composition & method & thermal conductivity [W/(cm K)] \\
\hline
Al2O3 (polycrystal, 98% dense, 99.5% pure, 2000 K) & experiment & 0.06 \\
Cu (purity at least 99.9%, 1100 K) & experiment & 3.5 \\
CaSnO3 (ceramic, sample density 5.08 g/cm3, water absorption 0.57%, 373.5 K) & experiment & 0.0328 \\
PtSb2 (total, about 25% from carriers, 300 K) & experiment & 0.4 \\
AlN (P63mc, wurtzite, 300 K) & experiment & 2.85 \\
Ni0.8Fe0.2 (film, 50 nm thick film) & experiment & 0.25 \\
Mn15Si26 (573 K) & experiment & 0.04 \\
ThO2 (ceramic, fluorite, 298 K) & experiment & 0.123 \\